{"formula": "YAlO3 (orthorhombic)", "source": "experimental", "unit cell": "a = 5.179 Å, b = 5.329 Å, c = 7.37 Å"}
{"formula": "KMnEu3F12 (tetragonal)", "source": "experimental", "unit cell": "a = 8.138 Å, c = 11.627 Å"}
{"formula": "KNO3 (R3m, III, metastable, quenched state, 364 K)", "source": "experimental", "unit cell": "a = 5.487 Å, c = 9.156 Å"}
{"formula": "Na5Ti2(Si2O7)(PO4)O2 (lomonosovite)", "source": "experimental", "unit cell": "a = 5.44 Å, b = 7.163 Å, c = 14.83 Å"}
{"formula": "ThSi2 (I41/amd, α-ThSi2 type)", "source": "experimental", "unit cell": "a = 4.125 Å"}
{"formula": "SrSO4 (cubic high-temperature form, high-temperature form)", "source": "experimental", "unit cell": "a = 7.15 Å"}
{"formula": "Ti0.5Nb0.25Hf0.25 (polycrystal, bcc, cold-worked 99.9%)", "source": "experimental", "unit cell": "a = 3.35 Å"}
{"formula": "Sr10(VO4)6Cl2 (apatite)", "source": "experimental", "unit cell": "a = 10.21 Å, c = 7.3 Å"}